Reported measurements

Task: give the experimental result for Al2O3 (ceramic, 99.7 wt% commercial sintered alumina, specific density above 3.7, 1273 K).
Answer: thermal conductivity 5 W/(m K)

Task: give the experimental result for UO2 (300 K).
Answer: thermal conductivity 10 W/(m K)

Q: What thermal conductivity has been measured for Mn0.93Ti0.07O (Fm-3m, ceramic, NaCl type, lattice part, 300 K)?
A: 3 W/(m K).

Task: give the experimental result for Pt0.949Ir0.051.
Answer: thermal conductivity 42 W/(m K)

Q: What thermal conductivity has been measured for Nb (Im-3m, bcc, 293 K)?
A: 53 W/(m K).

Task: give the experimental result for HfPtSn (F-43m, half-Heusler, 298 K).
Answer: thermal conductivity 15 W/(m K)

Q: What thermal conductivity has been measured for Ca5(PO4)3F (along c)?
A: 2 W/(m K).

Q: What thermal conductivity has been measured for I2 (297.55 K)?
A: 0.42 W/(m K).

Q: What thermal conductivity has been measured for Al2O3 (sapphire)?
A: 36 W/(m K).

Task: give the experimental result for V (400 K).
Answer: thermal conductivity 32 W/(m K)

Task: give the experimental result for Al2O3 (sapphire, along c, 223 K).
Answer: thermal conductivity 70 W/(m K)

Q: What thermal conductivity has been measured for Ag2S (lattice part, approximate, 298 K)?
A: 0.5 W/(m K).

Task: give the experimental result for PbTe0.9Se0.05S0.05 (lattice part, 2% Na doped, 800 K).
Answer: thermal conductivity 0.5 W/(m K)

Task: give the experimental result for Cr3C2 (ceramic, 293 K).
Answer: thermal conductivity 19 W/(m K)

Q: What thermal conductivity has been measured for Fe (498 K)?
A: 60 W/(m K).

Q: What thermal conductivity has been measured for ZrO2 (ceramic, cubic, approximate)?
A: 2.1 W/(m K).